Laboratory data

formula, source, core-level binding energy [eV]
"Ta2O5 (film, 1s, ALD film, C 1s at 285 eV, for O)", measured, 530.6
"In(OH)3 (3d3/2, for In)", measured, 452.9
"Au (4f7/2, calibration reference line, for Au)", measured, 83.95
"CuFeS2 (chalcopyrite, Cu 2p, unleached porphyry-type ore mineral, for Cu)", measured, 933.2
"V (2p3/2, metal, for V)", measured, 513.1
"Pa (4d3/2, for Pa)", measured, 743
"Tm (4p3/2, for Tm)", measured, 333
"YOOH (3d5/2, for Y)", measured, 158.5
"Ir (3p3/2, for Ir)", measured, 2551
"K3PdF6 (powder, 2p1/2, for K)", measured, 295.7
"Na (1s, metal, for Na)", measured, 1071.7
"BaTiO3 (2p3/2, O 1s set at 531.0 eV, for Ti)", measured, 459.8